- Cr(H2O)4(OH)3 (298 K): formation enthalpy (experimental) -514.4 kcal/mol
- Na2MoO4 (II): formation enthalpy (experimental) -368 kcal/mol
- AlCl3(NH3) (298 K): formation enthalpy (experimental) -212.6 kcal/mol
- PbSiO3 (alamosite): formation enthalpy (experimental) -273.5 kcal/mol
- Ce(SO4)2 (298 K): formation enthalpy (experimental) -560 kcal/mol
- K2S4(H2O)0.5 (298 K): formation enthalpy (experimental) -150.5 kcal/mol
- FeSi2 (298 K): formation enthalpy (experimental) -19.4 kcal/mol
- KAl(SO4)2(H2O)2 (298 K): formation enthalpy (experimental) -742 kcal/mol
- WOF4 (298 K): formation enthalpy (experimental) -333.3 kcal/mol
- Na2SO4 (V, orthorhombic, 298.15 K): formation enthalpy (experimental) -331.52 kcal/mol
- MnCl2 (298 K): formation enthalpy (experimental) -115.2 kcal/mol
- BaO2 (I4/mmm, CaC2 type, 298 K): formation enthalpy (experimental) -150.5 kcal/mol